Q: What heat of fusion has been measured for Mg3Bi2?
A: 105.5 kJ/mol.

Q: What heat of fusion has been measured for OsO4 (white)?
A: 9.6 kJ/mol.

Task: give the experimental result for FeS (γ, at 1468 K).
Answer: heat of fusion 32.34 kJ/mol

Q: What heat of fusion has been measured for GaSe?
A: 56 kJ/mol.

Q: What heat of fusion has been measured for Gd (β)?
A: 10.04 kJ/mol.

Task: give the experimental result for LiOH (tetragonal).
Answer: heat of fusion 20.88 kJ/mol

Task: give the experimental result for Rb (Im-3m, bcc).
Answer: heat of fusion 2.198 kJ/mol

Task: give the experimental result for LiOH.
Answer: heat of fusion 20.96 kJ/mol

Task: give the experimental result for Pd.
Answer: heat of fusion 17 kJ/mol

Q: What heat of fusion has been measured for Li2CO3?
A: 41 kJ/mol.

Q: What heat of fusion has been measured for CdSb (orthorhombic)?
A: 32.8 kJ/mol.

Task: give the experimental result for Sb.
Answer: heat of fusion 20 kJ/mol

Q: What heat of fusion has been measured for BaF2?
A: 23.35 kJ/mol.

Task: give the experimental result for Eu.
Answer: heat of fusion 9.21 kJ/mol

Q: What heat of fusion has been measured for MnO?
A: 43.9 kJ/mol.

Task: give the experimental result for Pr (β).
Answer: heat of fusion 6.8869 kJ/mol

Task: give the experimental result for KCN.
Answer: heat of fusion 14.64 kJ/mol

Q: What heat of fusion has been measured for Sb2O3 (valentinite)?
A: 54 kJ/mol.

Task: give the experimental result for K2CO3 (enthalpy term of linear free energy of melting).
Answer: heat of fusion 28 kJ/mol

Task: give the experimental result for P4O10 (hexagonal, under own vapour pressure, 3690 mm Hg).
Answer: heat of fusion 20.9 kJ/mol

Q: What heat of fusion has been measured for S (β)?
A: 1.72 kJ/mol.

Q: What heat of fusion has been measured for TlCl?
A: 16 kJ/mol.

Q: What heat of fusion has been measured for Kr (solid)?
A: 1.5 kJ/mol.

Task: give the experimental result for K2CrO4 (hexagonal).
Answer: heat of fusion 28.9 kJ/mol